Reported measurements

composition	density (lab-measured) [kg/m³]
PbSe (Fm-3m, halite)	8275
SiC (α, wurtzite type)	3160
Th2N3 (La2O3 type)	10400
N2 (solid, solid at low temperature)	1035
CdS (F-43m, sphalerite)	4838
Pb2Fe2O5 (tetragonal)	8180
SiC	3211
Ag (purest, 293 K)	10524
Zn(OH)2 (ε)	3030
Ce0.8Gd0.2O1.9 (theoretical density from lattice constants, 298 K)	7227
Yb (600 K)	6850
Be (at STP)	1850
C (Fd-3m, diamond, CVD diamond)	3515
Be (293 K)	1847.7
Ag (298 K)	10470
CuMn2O4 (Fd-3m)	5270
Sb (polycrystal, 100 K)	6726
W (filament)	19310
BN (hexagonal)	2100
LiNO3 (solid near melting temperature)	2310
Co (99.95% pure, 298 K)	8850
MgCO3 (298 K)	2960
PbF2 (orthorhombic, 298 K)	8240
U (polycrystal, 100 K)	19210
C (Fd-3m, film, diamond, polycrystalline film on silicon, average over thickness)	3450
Mo (at STP)	10200
Na (293 K)	971
Mn (complex cubic, 293 K)	7300
KH2PO4 (tetragonal -42m)	2338
CdTe (cubic, 77 K)	5840
Cu (at STP)	8960
SrTiO3 (cubic m3m)	5110